formula	longitudinal speed of sound (measured) [km/s]
Yb (293 K)	1.9